compound & method & cohesive energy [kcal/mol] \\
\hline
Hg (solid, heat of atomization at the melting point) & experiment & 15.32 \\
Be & experiment & 79.5 \\
S (enthalpy of atomisation at 298 K, 298 K) & experiment & 66.4 \\
Ca (enthalpy of formation of atomic gas at 0 K, 0 K) & experiment & 42.48 \\